Measured properties

| formula | heat of fusion [kJ/mol], experimental |
|---|---|
| AgBr | 9.162 |